Reported measurements

formula	optical gap (measured) [eV]
In2O3 (amorphous)	3.3
TiO2 (P42/mnm, rutile)	3.0
CuInS2 (film, chalcopyrite, p-type, sulfurized electrodeposited Cu-In film, UV-Vis absorption)	1.53
CuIn5Se8 (ordered vacancy compound)	1.32
BiFeWO6	2.35
AgInSe2	1.18
NdSF (tetragonal, PbFCl type, diffuse reflectance)	2.6
Ga2O3 (β, Mg-doped (010) substrate, direct absorption edge, polarised along the given axis, spectroscopic ellipsometry, along b)	4.74